{"formula": "FeSiO3 (ferrosilite (orthorhombic pyroxene), isotropic average, 298 K)", "source": "measured", "shear modulus [GPa]": 52}